Researchers measured SiC (F-43m, 3C, acceptor, cubic site, for B) and found that its defect level above the valence band is 735 meV.
When GaN (film, acceptor, apparent activation energy, Mg-doped p-type, for Mg) is measured, the defect level above the valence band is 130 meV.
Researchers measured Si (acceptor, ground-state ionization energy, for B) and found that its defect level above the valence band is 45.83 meV.
Researchers measured SiC (P63mc, 6H, acceptor, for Al) and found that its defect level above the valence band is 199 meV.
When Si (acceptor, Si site, for Al) is measured, the defect level above the valence band is 68.9 meV.
Researchers measured ZnO (shallow acceptor, approximate, for Li) and found that its defect level above the valence band is 300 meV.
Researchers measured Si (acceptor, 0/-, substitutional, for Al) and found that its defect level above the valence band is 68 meV.
Researchers measured Hg0.784Cd0.216Te (film, acceptor, for Hg vacancy) and found that its defect level above the valence band is 12 meV.
When GaN (acceptor, Ga site, from luminescence spectral position, for Mg) is measured, the defect level above the valence band is 250 meV.
Researchers measured InP (acceptor, In site, for Cd) and found that its defect level above the valence band is 56.3 meV.
Researchers measured InSb (acceptor, Sb site, for Ge) and found that its defect level above the valence band is 9.25 meV.
Researchers measured GaN (P63mc, wurtzite, acceptor, Ga site, for Mg) and found that its defect level above the valence band is 250 meV.